Measurements on SiC (α, wurtzite) yield a heat capacity of 27.6 J/(mol K).
By experiment, one obtains for Nb a heat capacity of 24.81 J/(mol K).
By experiment, one obtains for ZrN (cubic) a heat capacity of 42 J/(mol K).
By experiment, one obtains for K (291 K) a heat capacity of 31.1 J/(mol K).
By experiment, one obtains for NH4HSO4 (298 K) a heat capacity of 127.5 J/(mol K).
By experiment, one obtains for ZnGeP2 a heat capacity of 78.4 J/(mol K).
By experiment, one obtains for NiTiO3 (R-3, 298 K) a heat capacity of 99.3 J/(mol K).
Measurements on ThO2 (323 K) yield a heat capacity of 64.11 J/(mol K).
By experiment, one obtains for Bi (true specific heat at 0 C, 273 K) a heat capacity of 25.4 J/(mol K).
Measurements on NbF5 (298 K) yield a heat capacity of 134.7 J/(mol K).
By experiment, one obtains for LiAlO2 (298 K) a heat capacity of 67.8 J/(mol K).
Measurements on Ta (mean over range, 287 to 373 K) yield a heat capacity of 25 J/(mol K).
Measurements on Tm2O3 (Ia-3, Mn2O3 type, 293 K) yield a heat capacity of 116.9 J/(mol K).
Measurements on K (from polynomial fit to data, 298.15 K) yield a heat capacity of 29.522 J/(mol K).
By experiment, one obtains for Mg3Si2O5(OH)4 (chrysotile, asbestos fibre) a heat capacity of 308 J/(mol K).
Measurements on CdO (cubic) yield a heat capacity of 43.4 J/(mol K).